The band gap is 1.4 eV for Cu2Tl2SnS4 and 1.86 eV for Cu3ScS3.